Measured properties

In the laboratory, CaSO4(H2O)0.67 (monoclinic I2) shows a monoclinic angle β of 90.21 °.
According to lab measurements, Ta2O5 (ceramic, H-Ta2O5, monoclinic, laser sintered) has a monoclinic angle β of 91 °.